Values from experiment

| composition | density [g/cm³], experimental |
|---|---|
| FePO4(H2O)2 (phosphosiderite) | 2.76 |